Values from experiment

Measurements on Fe75P25 (amorphous, mean distance from partial pair distribution, for P-Fe) yield a bond length of 2.38 Å.